Measured properties

[experimental] U (α, 600 K): thermal conductivity = 34 W/(m K)
[experimental] Mo2N (approximate, 294 K): thermal conductivity = 17 W/(m K)
[experimental] Rh (298 K): thermal conductivity = 150.1 W/(m K)
[experimental] Pb (373 K): thermal conductivity = 33.9 W/(m K)
[experimental] BaTiO3 (100 K): thermal conductivity = 12 W/(m K)
[experimental] As (300 K): thermal conductivity = 35.6 W/(m K)
[experimental] W (173 K): thermal conductivity = 207.2 W/(m K)
[experimental] Fe0.9706Si0.0294: thermal conductivity = 32.2 W/(m K)